Laboratory data

- AlB12 (β, 300 K): density (lab-measured) 2.6 g/cm³
- Co(BF4)2(H2O)6 (hexagonal): density (lab-measured) 2.081 g/cm³
- Ta4AlC3 (β): density (lab-measured) 13.2 g/cm³
- PuGe2 (theoretical): density (lab-measured) 10.6 g/cm³
- K2FeCl5(H2O) (erythrosiderite): density (lab-measured) 2.3 g/cm³
- ZnAs2 (P21/c): density (lab-measured) 5.08 g/cm³
- Mg3As2 (cubic, 298 K): density (lab-measured) 3.148 g/cm³
- Tl2GeSe3 (triclinic): density (lab-measured) 6.81 g/cm³
- TiB: density (lab-measured) 4.52 g/cm³
- MgAl2O4 (Fd-3m, spinel, flux-grown, purplish red, from specific gravity, 298 K): density (lab-measured) 3.58 g/cm³
- B (amorphous, 293 K): density (lab-measured) 2.37 g/cm³
- Mg2Al4Si5O18 (α-cordierite): density (lab-measured) 2.512 g/cm³
- NH4I (288 to 298 K): density (lab-measured) 2.56 g/cm³
- SiO2 (amorphous, approximate): density (lab-measured) 2.2 g/cm³
- Y3Al5O12 (Ia-3d, ceramic, garnet, Nd-doped, transparent ceramic): density (lab-measured) 4.55 g/cm³
- Ag (approximate average value, 277 K): density (lab-measured) 10.5 g/cm³
- TiSi (Pnma, FeB type): density (lab-measured) 4.21 g/cm³
- Cu6As (algodonite, specific gravity): density (lab-measured) 8.38 g/cm³
- Y: density (lab-measured) 4.43 g/cm³
- Zn5(CO3)2(OH)6 (C2/m, hydrozincite, calculated from unit cell): density (lab-measured) 3.97 g/cm³
- NaAl(SO4)2(H2O)12 (cubic, 293 K): density (lab-measured) 1.6754 g/cm³
- (NH4)2HPO4 (specific gravity 60/60 F, 289 K): density (lab-measured) 1.619 g/cm³
- Mo3Si (Pm-3n, A15): density (lab-measured) 8.7 g/cm³
- Cu2SiS3 (low-temperature): density (lab-measured) 3.63 g/cm³